According to lab measurements, Ba(VO)2(PO4)2 has a monoclinic angle β of 92.757 °.
In the laboratory, Tl2SnS3 (monoclinic) shows a monoclinic angle β of 95.47 °.
According to lab measurements, In(OH)SO4(H2O)2 has a monoclinic angle β of 107.5 °.
According to lab measurements, MgSO4(H2O)6 (hexahydrite) has a monoclinic angle β of 98.6 °.
According to lab measurements, LiOH(H2O) (monoclinic (B36)) has a monoclinic angle β of 110.3 °.
In the laboratory, ZnP2 (β, monoclinic, 300 K) shows a monoclinic angle β of 102.3 °.
In the laboratory, Y2CaBe2Si2O10 (minasgeraisite-(Y)) shows a monoclinic angle β of 90.46 °.
In the laboratory, ZnSO4(H2O)6 (bianchite) shows a monoclinic angle β of 98.3 °.
According to lab measurements, Cs7Fe7O2(AsO4)8 has a monoclinic angle β of 107.87 °.
In the laboratory, K2Pd(SCN)4 shows a monoclinic angle β of 98.2 °.
According to lab measurements, SmRbP4O12 (monoclinic, PrNH4P4O12 type) has a monoclinic angle β of 111.25 °.
According to lab measurements, Cu5.9Ag1.3Pb1.6Bi11.2S22 (paderaite) has a monoclinic angle β of 106 °.
According to lab measurements, H2Pt(OH)6 has a monoclinic angle β of 93.71 °.
According to lab measurements, Cs2S2O8 (monoclinic) has a monoclinic angle β of 95.32 °.
In the laboratory, ErBr3(H2O)6 (monoclinic) shows a monoclinic angle β of 93.33 °.
In the laboratory, Na4V2O7 (monoclinic) shows a monoclinic angle β of 95.1 °.
In the laboratory, K2Se(SO3)2 shows a monoclinic angle β of 110.4 °.
According to lab measurements, Cd2Bi6S11 (monoclinic) has a monoclinic angle β of 90.39 °.
In the laboratory, HfSe3 shows a monoclinic angle β of 97.78 °.
In the laboratory, Ca0.922Ba0.300Mn0.923In1.570(PO4)3 (alluaudite type, 296 K) shows a monoclinic angle β of 115.6 °.
According to lab measurements, RbMnF4 (5 K) has a monoclinic angle β of 90.67 °.
In the laboratory, RbDyP2O7 (NaFeP2O7 (I) type) shows a monoclinic angle β of 105.3 °.
In the laboratory, Al3Fe (monoclinic) shows a monoclinic angle β of 107.5 °.
According to lab measurements, HfO2 (monoclinic) has a monoclinic angle β of 99.2 °.
In the laboratory, BaCe0.75Y0.25O2.875 (monoclinic I2/m, annealed in 4% H2 + N2) shows a monoclinic angle β of 91.34 °.
In the laboratory, Al13Fe4 (λ) shows a monoclinic angle β of 107.69 °.
In the laboratory, Na2Fe5Si8O22(OH)2 (riebeckite, 298 K) shows a monoclinic angle β of 103.31 °.
In the laboratory, Ca4Al8Si16O48(H2O)16 (laumontite) shows a monoclinic angle β of 113.2 °.
In the laboratory, Tb3Fe28.0Cr1.0H4.2 (powder) shows a monoclinic angle β of 97.2 °.
In the laboratory, Sn3BrF5 shows a monoclinic angle β of 90 °.
In the laboratory, Rb2Pt(CN)4Br2 shows a monoclinic angle β of 106.65 °.
According to lab measurements, K4.5Sn4(OH)0.5(NH3)1.75 has a monoclinic angle β of 90.92 °.